Measured properties

Task: give the experimental result for K2Hg3Sn2S8 (α, orthorhombic).
Answer: density 4.816 g/cm³

Q: What density has been measured for Bi (metallic)?
A: 9.8 g/cm³.

Task: give the experimental result for MoB2 (P6/mmm, AlB2 type, theoretical (X-ray) density).
Answer: density 7.78 g/cm³

Q: What density has been measured for Ce (Fm-3m, γ, fcc)?
A: 6.77 g/cm³.

Task: give the experimental result for Pu (δ, cubic).
Answer: density 15.92 g/cm³

Q: What density has been measured for KOCN (tetragonal)?
A: 2.048 g/cm³.

Q: What density has been measured for CuCrSnSe4 (cubic, X-ray density)?
A: 5.962 g/cm³.

Task: give the experimental result for CsI3 (Pnma, D0_16).
Answer: density 4.47 g/cm³

Q: What density has been measured for ThC2 (C2/c, α)?
A: 8.96 g/cm³.

Q: What density has been measured for Cs2LiLaCl6 (Ce-doped)?
A: 3.3 g/cm³.

Task: give the experimental result for Ca3Mg(BO3)2(CO3)(H2O)0.36 (F4132, sakhaite, calculated from cell).
Answer: density 2.79 g/cm³

Task: give the experimental result for Cs6Th(SO4)5(H2O)3.
Answer: density 3.675 g/cm³

Q: What density has been measured for Ca2Al2Si3O10(OH)2 (prehnite, 298 K)?
A: 2.953 g/cm³.

Q: What density has been measured for ZrH2 (fct)?
A: 5.61 g/cm³.

Task: give the experimental result for AgLa3GeS7 (hexagonal, calculated from X-ray cell).
Answer: density 4.966 g/cm³

Q: What density has been measured for K2SnO3(H2O)3 (298 K)?
A: 3.197 g/cm³.

Q: What density has been measured for TiB2 (hexagonal, hP3)?
A: 4.5 g/cm³.

Q: What density has been measured for WTe2 (orthorhombic)?
A: 9.51 g/cm³.

Task: give the experimental result for Gd (293 K).
Answer: density 7.886 g/cm³

Q: What density has been measured for Mg (specific gravity, 293 K)?
A: 1.74 g/cm³.

Task: give the experimental result for CdS (F-43m, β, zincblende).
Answer: density 4.87 g/cm³

Task: give the experimental result for CaSnSi3O9(H2O)2 (Pnna, stokesite).
Answer: density 3.185 g/cm³

Task: give the experimental result for CaO (lime, 298 K).
Answer: density 3.349 g/cm³

Q: What density has been measured for CuLaPbS3 (orthorhombic, calculated from X-ray cell)?
A: 6.341 g/cm³.

Q: What density has been measured for ZrSiO4 (I41/amd, zircon, 298 K)?
A: 4.7 g/cm³.

Q: What density has been measured for Tm (298 K)?
A: 9.318 g/cm³.

Q: What density has been measured for PbF2 (Fm-3m, β)?
A: 7.75 g/cm³.

Q: What density has been measured for CuFeS2 (chalcopyrite, from specific gravity)?
A: 4.3 g/cm³.

Task: give the experimental result for Sb2O3 (Pccn, valentinite).
Answer: density 5.844 g/cm³

Task: give the experimental result for Cu12Sb4S13 (tetrahedrite).
Answer: density 4.99 g/cm³

Task: give the experimental result for Tb (given as specific gravity).
Answer: density 8.234 g/cm³

Q: What density has been measured for CsI (Pm-3m)?
A: 4.53 g/cm³.